Reported measurements

By experiment, one obtains for SiC (ceramic, dense ceramic) a Young's modulus of 410 GPa.
By experiment, one obtains for YBa2Cu3O6.2 a Young's modulus of 91.3 GPa.
By experiment, one obtains for Bi (R-3m, A7, 298 K) a Young's modulus of 33.83 GPa.
By experiment, one obtains for WC (ceramic) a Young's modulus of 680 GPa.